Reported measurements

Measurements on LiIO3 (at 1318 nm, d33, measured relative to d31) yield a second-harmonic coefficient of 3.9 pm/V.

By experiment, one obtains for ZnGeP2 (d36) a second-harmonic coefficient of 75.4 pm/V.

By experiment, one obtains for CdGeAs2 (at 10600 nm, d36, absolute value, measured relative to GaAs) a second-harmonic coefficient of 217 pm/V.

Measurements on CsB3O5 (d14) yield a second-harmonic coefficient of 0.863 pm/V.

By experiment, one obtains for LiNbO3 (at 1313 nm, d31, doped with 5% MgO) a second-harmonic coefficient of 3.4 pm/V.

By experiment, one obtains for MgBaF4 (at 1060 nm, d33) a second-harmonic coefficient of 0.01 pm/V.

Measurements on BaTiO3 (d31) yield a second-harmonic coefficient of 18 pm/V.

By experiment, one obtains for CsB3O5 (at 1064.2 nm, d14, measured relative to d22 of BBO) a second-harmonic coefficient of 1.17 pm/V.

Measurements on LiNbO3 (at 1064 nm, d31, absolute value, congruent (Li/Nb = 0.946)) yield a second-harmonic coefficient of 4.6 pm/V.

Measurements on K3Li2Nb5O15 (at 1064.2 nm, d31, relative to quartz d11) yield a second-harmonic coefficient of 5.8 pm/V.

By experiment, one obtains for BaAlBO3F2 (P-62c, d22, from ratio to KDP d36) a second-harmonic coefficient of 1.24 pm/V.

By experiment, one obtains for HgGa2S4 (at 1064 nm, d31, absolute value, relative to d36 of HgGa2S4) a second-harmonic coefficient of 10.4 pm/V.

Measurements on Se (at 10600 nm, d11, 298 K) yield a second-harmonic coefficient of 97 pm/V.

By experiment, one obtains for LiTaO3 (d33, congruent) a second-harmonic coefficient of -13.8 pm/V.

By experiment, one obtains for GaAs (at 10600 nm, d36) a second-harmonic coefficient of 83 pm/V.

Measurements on CuBr (at 10600 nm, d14) yield a second-harmonic coefficient of -5 pm/V.

By experiment, one obtains for Ag3AsS3 (at 10600 nm, proustite, d22) a second-harmonic coefficient of 16.6 pm/V.

By experiment, one obtains for Li(N2H5)BeF4 (at 1064 nm, d31, relative to quartz d11) a second-harmonic coefficient of 0.16 pm/V.

By experiment, one obtains for GaAs (F-43m, zincblende, d14, derived from absolute Raman efficiencies, not direct SHG) a second-harmonic coefficient of 140 pm/V.

Measurements on BaMgF4 (at 1064 nm, d33) yield a second-harmonic coefficient of 0.0094 pm/V.

Measurements on Li2SO4(H2O) (at 1064.2 nm, d34) yield a second-harmonic coefficient of 0.29 pm/V.

By experiment, one obtains for YCa4O(BO3)3 (at 1064.2 nm, d13) a second-harmonic coefficient of -0.92 pm/V.

Measurements on ZnO (at 1060 nm, d33 (zzz)) yield a second-harmonic coefficient of -7 pm/V.

By experiment, one obtains for Pb5Ge3O11 (at 1064 nm, d33) a second-harmonic coefficient of -0.79 pm/V.

By experiment, one obtains for InAs (at 10600 nm, cubic, class -43m, d14) a second-harmonic coefficient of 210 pm/V.

By experiment, one obtains for AgGaGe5Se12 (orthorhombic, d31) a second-harmonic coefficient of 29 pm/V.

By experiment, one obtains for NH4H2PO4 (at 1064 nm, d36) a second-harmonic coefficient of 0.5 pm/V.

By experiment, one obtains for LiB3O5 (at 1064 nm, d333) a second-harmonic coefficient of 0.04 pm/V.

By experiment, one obtains for Gd2(MoO4)3 (at 1064 nm, d24) a second-harmonic coefficient of 2.93 pm/V.

Measurements on HgS (at 10600 nm, α (cinnabar), d11) yield a second-harmonic coefficient of 50 pm/V.

Measurements on Ba2NaNb5O15 (d32) yield a second-harmonic coefficient of -14.7 pm/V.

By experiment, one obtains for Li2SO4(H2O) (d14) a second-harmonic coefficient of -0.06 pm/V.